Experimental results

[experimental] CdS (greenockite, 298 K): formation enthalpy = -162 kJ/mol
[experimental] Na2SO3 (298 K): formation enthalpy = -1090 kJ/mol
[experimental] CdCl2(H2O)2.5 (per CdCl2 unit, 298 K): formation enthalpy = -1130 kJ/mol
[experimental] Mg2Al4Si5O18 (298 K): formation enthalpy = -9160 kJ/mol
[experimental] FeTiO3 (trigonal, 298 K): formation enthalpy = -1240 kJ/mol
[experimental] SrBr2 (298 K): formation enthalpy = -716 kJ/mol
[experimental] MoCl5 (298 K): formation enthalpy = -527 kJ/mol
[experimental] CaAl2Si2O8 (anorthite, 298.15 K): formation enthalpy = -4220 kJ/mol
[experimental] SiO2 (P3221, α-quartz, 298 K): formation enthalpy = -911 kJ/mol
[experimental] Co(NO3)2(H2O)6 (298.15 K): formation enthalpy = -2210 kJ/mol
[experimental] K2S2O8 (P1, K4_1 type, 298 K): formation enthalpy = -1920 kJ/mol
[experimental] Sr3N2: formation enthalpy = -391 kJ/mol
[experimental] HgSO4 (orthorhombic, 298 K): formation enthalpy = -704 kJ/mol
[experimental] NH4IO3 (orthorhombic, 298 K): formation enthalpy = -384 kJ/mol
[experimental] Mg(OH)2 (brucite, 298 K): formation enthalpy = -926 kJ/mol
[experimental] Na2O2 (α, 298.15 K): formation enthalpy = -513 kJ/mol
[experimental] Bi2Te3 (273 K): formation enthalpy = -77 kJ/mol
[experimental] FeP (298 K): formation enthalpy = -117 kJ/mol
[experimental] LiClO4(H2O) (298 K): formation enthalpy = -697 kJ/mol
[experimental] Na2SiO3 (298.15 K): formation enthalpy = -1560 kJ/mol
[experimental] WCl5 (NbCl5 type): formation enthalpy = -513 kJ/mol
[experimental] K2PdCl6 (298 K): formation enthalpy = -1190 kJ/mol
[experimental] Lu2O3 (298 K): formation enthalpy = -1900 kJ/mol
[experimental] MnSO4 (orthorhombic, 298 K): formation enthalpy = -1070 kJ/mol